Measured properties

## SiC (6H, geometric mean of M-Γ and M-K masses, in the basal plane)
Measured results
electron mass: 0.48 m_e

## GaAs (approximate)
Measured results
electron mass: 0.07 m_e

## CdS (P63mc, wurtzite)
Measured results
electron mass: 0.2 m_e

## GaN (P63mc, wurtzite, transverse)
Measured results
electron mass: 0.2 m_e

## In2Te3 (α, 417 K)
Measured results
electron mass: 0.71 m_e

## CdSe (P63mc, wurtzite, along c)
Measured results
electron mass: 0.13 m_e

## GaSe (direct-gap conduction band minimum, along c)
Measured results
electron mass: 0.3 m_e

## Pb0.865Sn0.135Te (Fm-3m, rock-salt, transverse)
Measured results
electron mass: 0.018 m_e

## CdS (polaron, cyclotron mass for H perpendicular to c, photon energy 0.289 meV, 1.3 K)
Measured results
electron mass: 0.16 m_e

## CdSe (polaron mass, B parallel to c, in the basal plane)
Measured results
electron mass: 0.13 m_e

## Ag2O (cubic)
Measured results
electron mass: 0.7 m_e

## Eu8Ga16Ge30 (I-43m, α, clathrate type VIII, n-type, deduced from transport, approximate)
Measured results
electron mass: 1.5 m_e